Values from experiment

[measured] TiO2 (tetragonal): density = 4.3 g/cm³